Task: give the experimental result for Zn (cast, 293 K).
Answer: resistivity 6.06 μΩ cm

Q: What resistivity has been measured for Cu0.805Zn0.195 (Fm-3m, α (fcc))?
A: 5.4 μΩ cm.

Task: give the experimental result for Ag (fcc, electrical conductivity).
Answer: resistivity 1.64 μΩ cm

Q: What resistivity has been measured for W (3300 K)?
A: 100 μΩ cm.

Q: What resistivity has been measured for Ho (polycrystal, residual resistivity subtracted, 150 K)?
A: 56 μΩ cm.

Task: give the experimental result for Zn (hexagonal, mean over crystal directions, 273 K).
Answer: resistivity 5.45 μΩ cm

Q: What resistivity has been measured for Ni0.76Al0.24 (polycrystal, nominal composition, includes residual resistivity 9.05 uohm cm, 300 K)?
A: 51.3 μΩ cm.

Task: give the experimental result for Cu0.973Sn0.027 (293 K).
Answer: resistivity 10 μΩ cm

Task: give the experimental result for Ti (P63/mmc, hcp, 273 K).
Answer: resistivity 43 μΩ cm

Task: give the experimental result for La80Ga20 (amorphous).
Answer: resistivity 170 μΩ cm

Q: What resistivity has been measured for Cr (273 K)?
A: 12.7 μΩ cm.

Task: give the experimental result for Ni (approximate, from ratio to 0 °C resistivity, 873 K).
Answer: resistivity 37.4 μΩ cm

Task: give the experimental result for Tl (P63/mmc, polycrystal, hcp, 295 K).
Answer: resistivity 17 μΩ cm

Task: give the experimental result for UNiAl (P-62m, ZrNiAl type, approximate, nearly isotropic at 300 K, 300 K).
Answer: resistivity 150 μΩ cm

Task: give the experimental result for Pt (273 K).
Answer: resistivity 9.62 μΩ cm

Task: give the experimental result for Al (polycrystal, conductivity, annealed, 99.997% pure, 293 K).
Answer: resistivity 2.63 μΩ cm

Task: give the experimental result for Au0.684Pd0.316 (polycrystal, 400 K).
Answer: resistivity 13.93 μΩ cm

Q: What resistivity has been measured for Fe (polycrystal, 78.2 K)?
A: 0.7 μΩ cm.

Task: give the experimental result for Ni (polycrystal, 500 K).
Answer: resistivity 17.7 μΩ cm

Q: What resistivity has been measured for C16AsF5 (second-stage graphite intercalation compound, electrical conductivity, peak value versus intercalation, in the basal plane)?
A: 1.59 μΩ cm.

Task: give the experimental result for As (refined metal).
Answer: resistivity 33.3 μΩ cm

Q: What resistivity has been measured for Cu0.99Al0.01 (1 at.% impurity dissolved in Cu)?
A: 2.7 μΩ cm.

Task: give the experimental result for Cu (annealed, approximate value, 293 K).
Answer: resistivity 1.72 μΩ cm

Task: give the experimental result for W (bcc).
Answer: resistivity 4.91 μΩ cm

Q: What resistivity has been measured for TaC0.40 (β (hexagonal Ta2C))?
A: 138.5 μΩ cm.

Task: give the experimental result for Fe (ideally pure, 80 K).
Answer: resistivity 0.64 μΩ cm

Q: What resistivity has been measured for Al (Fm-3m, fcc)?
A: 2.62 μΩ cm.

Task: give the experimental result for Sn (body-centred tetragonal).
Answer: resistivity 11.4 μΩ cm

Task: give the experimental result for Mn5Si3.
Answer: resistivity 256 μΩ cm

Task: give the experimental result for Cu0.53Ni0.47 (nominal 55Cu-45Ni by weight, 297 K).
Answer: resistivity 50 μΩ cm

Q: What resistivity has been measured for Cu (annealed copper, 293 K)?
A: 1.72 μΩ cm.

Task: give the experimental result for Re (P63/mmc, hcp, 2373 K).
Answer: resistivity 106.5 μΩ cm